{"formula": "Si (at 220 GHz)", "source": "measured", "static permittivity": 11.8}
{"formula": "BaMgF4 (clamped, along c)", "source": "measured", "static permittivity": 8.5}
{"formula": "Al2O3 (film, at 1 MHz, sol-gel, annealed at 750 C)", "source": "measured", "static permittivity": 7.4}
{"formula": "Ag3AsS3 (proustite, clamped, at 20 MHz, along c, 298 K)", "source": "measured", "static permittivity": 18}
{"formula": "ZnS (F-43m, zincblende)", "source": "measured", "static permittivity": 7.85}
{"formula": "Si3N4 (amorphous, film, supported dc glow-discharge sputtered, density 15 to 20% below bulk)", "source": "measured", "static permittivity": 6.4}
{"formula": "TiO2 (tetragonal, at 100 kHz, in the basal plane, 299 K)", "source": "measured", "static permittivity": 85}
{"formula": "KTa0.988Nb0.012O3 (4.2 K)", "source": "measured", "static permittivity": 15000}
{"formula": "PbTiO3 (constant stress, along poling, along c)", "source": "measured", "static permittivity": 203}
{"formula": "Ca0.66La0.34Ti0.66Ga0.34O3 (ceramic, microwave)", "source": "measured", "static permittivity": 47.5}
{"formula": "MgO (microwave substrate)", "source": "measured", "static permittivity": 9.7}
{"formula": "Pb0.43Ca0.57Fe0.5083W0.0167Nb0.475O3 (ceramic, microwave frequency)", "source": "measured", "static permittivity": 88.4}
{"formula": "CuInSe2 (I-42d, chalcopyrite)", "source": "measured", "static permittivity": 12}
{"formula": "Ca0.7Sm0.3Ti0.7Al0.3O3 (perovskite, at microwave frequency)", "source": "measured", "static permittivity": 45}
{"formula": "Pb(Mg0.03333Nb0.06667Ti0.9)O3 (film, randomly oriented sputtered film, at 1 kHz, 298 K)", "source": "measured", "static permittivity": 500}
{"formula": "BaLa4Ti4O15 (P-3c1, ceramic, hexagonal perovskite, at microwave frequency, textured ceramic with [001] grain orientation)", "source": "measured", "static permittivity": 53}